Laboratory data

[experimental] In (atomisation enthalpy at 25 C, 298 K): cohesive energy = 243 kJ/mol
[experimental] Rh (fcc, formation enthalpy of monatomic gas): cohesive energy = 556 kJ/mol
[experimental] SiO2 (quartz, 0 K): cohesive energy = 1850 kJ/mol
[experimental] Tc (standard enthalpy of atomisation): cohesive energy = 678 kJ/mol
[experimental] Be (P63/mmc, hcp, sublimation enthalpy): cohesive energy = 321 kJ/mol
[experimental] Na (sublimation energy at 298 K, 298 K): cohesive energy = 108 kJ/mol
[experimental] Eu (Im-3m, bcc): cohesive energy = 174 kJ/mol
[experimental] Tc (atomization enthalpy at 25 C, 298 K): cohesive energy = 678 kJ/mol
[experimental] W (standard enthalpy of vaporization to monatomic gas at 298 K, 298 K): cohesive energy = 851 kJ/mol
[experimental] V (heat of sublimation): cohesive energy = 536 kJ/mol
[experimental] Ir (heat of atomization at 298 K, 298 K): cohesive energy = 692 kJ/mol
[experimental] Nd (heat of sublimation at 25 C, 298 K): cohesive energy = 328 kJ/mol
[experimental] Mo (standard enthalpy of vaporization to monatomic gas at 298 K, 298 K): cohesive energy = 659 kJ/mol
[experimental] Dy (heat of sublimation): cohesive energy = 280 kJ/mol
[experimental] Be (standard enthalpy of atomisation at 298.15 K, 298 K): cohesive energy = 324 kJ/mol
[experimental] Na (sublimation enthalpy at 298 K, 298 K): cohesive energy = 108 kJ/mol
[experimental] Mg (0 K): cohesive energy = 146 kJ/mol
[experimental] Ge (diamond, atomization enthalpy at 298 K, 298 K): cohesive energy = 377 kJ/mol
[experimental] C (graphite, sublimation enthalpy to gaseous atoms): cohesive energy = 718 kJ/mol
[experimental] Pb (formation enthalpy of monatomic gas): cohesive energy = 195 kJ/mol
[experimental] Ba (sublimation enthalpy to atoms): cohesive energy = 179 kJ/mol
[experimental] Na: cohesive energy = 105 kJ/mol
[experimental] Cs: cohesive energy = 78 kJ/mol
[experimental] Po (enthalpy of atomization at room temperature, 298 K): cohesive energy = 142 kJ/mol
[experimental] Fe (atomisation enthalpy at 298 K, 298 K): cohesive energy = 416 kJ/mol
[experimental] Ir (enthalpy of atomization at 298 K, 298 K): cohesive energy = 669 kJ/mol
[experimental] Fe (standard enthalpy of atomisation, not 0 K, 298 K): cohesive energy = 416 kJ/mol
[experimental] Na (sublimation enthalpy at 298 K, 298 K): cohesive energy = 109 kJ/mol
[experimental] Po (0 K): cohesive energy = 145 kJ/mol
[experimental] Sc (formation enthalpy of gaseous atoms at 298 K, 298 K): cohesive energy = 389 kJ/mol
[experimental] Nb (standard enthalpy of atomization at 298 K, 298 K): cohesive energy = 723 kJ/mol
[experimental] Nb (enthalpy of atomization at 298 K, 298 K): cohesive energy = 721 kJ/mol